Values from experiment

Hg0.7Tl0.3Ba2Ca2Cu3O8 (ceramic, Hg-1223, tetragonal, X-ray density, nominal composition, excess oxygen) was studied experimentally, and its density equals 6.236 g/cm³. NaBr(H2O)2 (monoclinic) was studied experimentally, and its density equals 2.176 g/cm³.